Measured properties

Cr2O3 (R-3c, corundum, O 2p to Cr 3d charge transfer, reflectance spectra) | experimental | optical gap 3.3 eV